Measured properties

When Pb0.8Sn0.2Te (approximate) is measured, the static permittivity is 400.
Researchers measured Se and found that its static permittivity is 10.7.
Researchers measured NaNO2 (small AC field, along b, 298 K) and found that its static permittivity is 8.
When Si (cubic, at 10 kHz, 298 K) is measured, the static permittivity is 12.
When H2 (solid, para-hydrogen, solid at melting point, 13.803 K) is measured, the static permittivity is 1.286.
Researchers measured NH4Br (solid) and found that its static permittivity is 6.98.
When Ca4.85Zn0.15Ta2TiO12 (ceramic, at 4.15 GHz) is measured, the static permittivity is 37.
When GaN (F-43m, zincblende, 300 K) is measured, the static permittivity is 9.4.
When MgAl2O4 (Fd-3m, ceramic, spinel, at 1 MHz, 293 K) is measured, the static permittivity is 8.11.
When Al2O3 (ceramic, 99.94% alumina, at 1 MHz, 298 K) is measured, the static permittivity is 9.1.
Researchers measured ZnO (point group 6mm, along c) and found that its static permittivity is 8.8.
Researchers measured LiGaO2 (mm2, constant strain, along a) and found that its static permittivity is 7.
Researchers measured LiTaO3 (corundum, free permittivity, approximate, 298 K) and found that its static permittivity is 43.4.
When Pb0.965La0.025Ti0.965Mn0.01O2.9525 (ceramic, tetragonal perovskite, poled ceramic, clamped, perpendicular to poling axis, in the basal plane, 298 K) is measured, the static permittivity is 210.
When Bi12SiO20 (effective value for photorefractive grating) is measured, the static permittivity is 55.
Researchers measured BaZr0.35Ti0.65O3 (film, perovskite, zero field, low frequency, polycrystalline film on Pt/Ti/SiO2/Si, 298 K) and found that its static permittivity is 419.
When KBr (at 1 MHz, 360 K) is measured, the static permittivity is 4.97.
Researchers measured InAs (F-43m, zincblende) and found that its static permittivity is 15.2.
Researchers measured NdScO3 (polycrystal, 298 K) and found that its static permittivity is 27.
Researchers measured Ge (at 500 Hz-30 GHz, 298 K) and found that its static permittivity is 15.8.
When Al2O3 is measured, the static permittivity is 9.9.
Researchers measured Fe2O3 (hematite, mineral) and found that its static permittivity is 25.
Researchers measured Cs2Pd3Se4 (C2/m, monoclinic, Cs2Pd3S4 type, approximate value) and found that its static permittivity is 8.
Researchers measured CdTe (constant stress) and found that its static permittivity is 11.
When MgNb2O6 (at 5-500 kHz, along a, 298 K) is measured, the static permittivity is 16.4.
When GdTiNbO6 (Pbcn, ceramic, euxenite, at microwave frequency) is measured, the static permittivity is 20.
Researchers measured CaTiO3 (Pnma, orthorhombic perovskite, at microwave frequency) and found that its static permittivity is 162.
When KTa0.47Nb0.50Ti0.03O3 (film, at 12.5 GHz, 350 nm film on R-plane sapphire) is measured, the static permittivity is 450.
Researchers measured ZnO (hexagonal, along c) and found that its static permittivity is 11.
Researchers measured La2O3 and found that its static permittivity is 27.
Researchers measured TiO2 (P42/mnm, ceramic, rutile, at 1 MHz, commercial ceramic, 296 K) and found that its static permittivity is 99.
When BaTiO3 (ceramic, trigonal, 90 K) is measured, the static permittivity is 250.